Laboratory data

formula & method & unit cell \\
\hline
Al9N7O3 (27R) & experiment & c = 72.01 Å \\
Pu (δ (fcc)) & experiment & a = 4.64 Å \\
K0.67NbSe2 (powder, η, alkali content x approximately 2/3) & experiment & a = 3.48 Å, c = 17.04 Å \\
Nb0.37Re0.63 (I-43m, alpha-Mn type (A12), quenched from 1200 C) & experiment & a = 9.67 Å \\
FeMo2B2 (M3B2 (tetragonal)) & experiment & a = 5.81 Å, c = 3.14 Å \\
C60 (fcc fullerite, polymerized, quenched from 9.5 GPa, 650 K) & experiment & a = 12.98 Å \\
Nd0.36Ca0.64MnO3 (polycrystal) & experiment & a = 5.39 Å, b = 5.36 Å, c = 7.57 Å \\
Zr5Si3 (P63/mcm, Mn5Si3 type) & experiment & a = 7.87 Å, c = 5.54 Å \\